compound & method & unit cell \\
\hline
FeO(OH) (goethite (α), Pbnm setting) & experiment & a = 4.608 Å, b = 9.956 Å, c = 3.022 Å \\
CrO3 (orthorhombic) & experiment & b = 8.556 Å \\
(NH4)2FeCl4(H2O)2 (H4_1) & experiment & a = 7.52 Å, c = 8.18 Å \\
CuF2 (monoclinic, distorted rutile, P21/n setting) & experiment & a = 4.59 Å, b = 4.54 Å, c = 3.32 Å \\
FeO (Fm-3m, B1 (NaCl type)) & experiment & a = 4.294 Å \\
Rh2(SO4)3(H2O)2 (153 K) & experiment & a = 9.205 Å, b = 12.445 Å, c = 8.334 Å \\
YOF (β, cubic fluorite-like) & experiment & a = 5.363 Å \\
Ag(NH4)2Co(NO2)6 (Fm-3, K3Co(NO2)6 type) & experiment & a = 10.33 Å \\
Ti0.92Al0.04Ga0.04 (α (hcp), annealed at 1270 C for 3 h) & experiment & a = 2.932 Å, c = 4.679 Å \\
LuFeMnO4 (R-3m, (1,1)-type) & experiment & c = 25.63 Å \\
HgAl2Se4 & experiment & c = 10.74 Å \\
(NH4)2B4O5(OH)4(H2O)1.41 (orthorhombic, 260 K) & experiment & a = 7.2 Å, b = 10.694 Å, c = 7.26 Å \\
UP2O7 (orthorhombic) & experiment & a = 11.526 Å, b = 12.81 Å, c = 7.045 Å \\
SrBi4Ti4O15 (ceramic, orthorhombic Aurivillius) & experiment & a = 5.457 Å, b = 5.458 Å, c = 41.18 Å \\
MnSO4(H2O) (kieserite type) & experiment & a = 7.124 Å \\
ReSi2 (I4/mmm, C11b) & experiment & a = 3.138 Å, c = 7.666 Å \\